By experiment, one obtains for EuHo2S4 (CaFe2O4 type) a unit cell of b = 14.217 Å.
Measurements on Na2CO3(H2O)10 (natron) yield a unit cell of a = 12.83 Å, b = 9.026 Å, c = 13.44 Å.
Measurements on BaTiO3 (orthorhombic, a axis parallel to cubic a, 173 K) yield a unit cell of a = 3.978 Å.
Measurements on IF4Sb2F11 (monoclinic) yield a unit cell of a = 8.52 Å, b = 14.82 Å, c = 9.98 Å.
Measurements on Ag14P14Pt72 (P4/mmm, powder, TlAsPd5 type) yield a unit cell of a = 3.926 Å, c = 7.014 Å.
By experiment, one obtains for NaNbO3 (powder, R orthorhombic, Pmmn, 2x6x2, 713 K) a unit cell of a = 7.854 Å, b = 23.546 Å, c = 7.857 Å.
Measurements on Ti (film, hexagonal) yield a unit cell of a = 2.95 Å, c = 4.67 Å.
By experiment, one obtains for NdSb (Fm-3m, rock salt) a unit cell of a = 6.32 Å.